Reported measurements

- KCoF3 (Pm-3m, cubic perovskite, thermodynamic, from expansion, bulk modulus and heat capacity, 298 K): Grüneisen parameter (experimental) 1.587
- BeO (298 K): Grüneisen parameter (experimental) 1.19
- Cs (298 K): Grüneisen parameter (experimental) 1.49
- Fe (bcc, from expansion, compressibility and heat capacity, 298 K): Grüneisen parameter (experimental) 1.6
- NaF (Fm-3m, rock salt, from expansion, bulk modulus and heat capacity, 295 K): Grüneisen parameter (experimental) 1.514
- Nb: Grüneisen parameter (experimental) 1.68
- NaCl (at zero pressure, from compression data analysis, 300 K): Grüneisen parameter (experimental) 1.62
- Ca (Fm-3m, fcc): Grüneisen parameter (experimental) 1.14
- BaF2 (high-temperature value): Grüneisen parameter (experimental) 1.57
- Mo (derived from tabulated expansion, bulk modulus, density and specific heat): Grüneisen parameter (experimental) 1.647
- K (from thermal expansion data, 298 K): Grüneisen parameter (experimental) 1.34
- MgAl2O4 (Fd-3m, spinel, thermodynamic, with Hill average bulk modulus, 298 K): Grüneisen parameter (experimental) 1.407